Values from experiment

- Fe (Im-3m, polycrystal, α, for Ni, 953 to 1073 K): activation energy of diffusion (measured) 56 kcal/mol
- Ti (polycrystal, β, low-activation-energy term of two-exponential fit, for Fe, 1193 to 1923 K): activation energy of diffusion (measured) 30 kcal/mol
- Nb0.2Ti0.8 (chemical interdiffusion, smoothed against composition, for Nb, 1273 to 1863 K): activation energy of diffusion (measured) 44 kcal/mol
- Cu (Cu alloy with 0-9.25 at% Zn, for Zn, 914 to 1157 K): activation energy of diffusion (measured) 42 kcal/mol
- Cr0.819Ni0.181 (for Cr, 1423 to 1688 K): activation energy of diffusion (measured) 62 kcal/mol
- Ti (polycrystal, β, low-energy term of two-exponential fit, for Mo, 1173 to 1923 K): activation energy of diffusion (measured) 36.9 kcal/mol
- Pu (polycrystal, ε, for Co, 757 to 894 K): activation energy of diffusion (measured) 9.9 kcal/mol
- Ag0.9909Sn0.0091 (polycrystal, for Ag, 973 to 1123 K): activation energy of diffusion (measured) 40.5 kcal/mol
- Au (for Ag, 972 to 1281 K): activation energy of diffusion (measured) 40.2 kcal/mol
- Si (crystal preannealed at 1350 C, for O, 543 to 673 K): activation energy of diffusion (measured) 58.6 kcal/mol
- Cu0.8Zn0.2 (for Zn, 1073 to 1173 K): activation energy of diffusion (measured) 38 kcal/mol
- Fe0.8386Cr0.1614 (for Fe, 868 to 950 K): activation energy of diffusion (measured) 54.1 kcal/mol